composition, source, density [g/cm³]
PuO2 (100% theoretical density), lab-measured, 11.46
SiO2 (α-quartz), lab-measured, 2.63
"Pm (hexagonal, 298 K)", lab-measured, 7.2
"PbCr2S4 (hexagonal, calculated from measured lattice parameters)", lab-measured, 4.756
"CaLaTh(AsO4)3 (powder, monazite type, directly measured density)", lab-measured, 5.8
"SnO2 (P42/mnm, cassiterite, listed as specific gravity)", lab-measured, 7
Cs3GdCl6, lab-measured, 3.56
CaAl2Si2O8 (anorthite), lab-measured, 2.758
"(NH4)2Ca(SO4)2(H2O) (P21/m, koktaite, calculated from X-ray cell)", lab-measured, 2.14
"Al2O3 (commercial alumina fibre, typical value)", lab-measured, 3.9
"CaTiO3 (perovskite, orthorhombic, 298 K)", lab-measured, 4.043
CaC2 (I), lab-measured, 2.23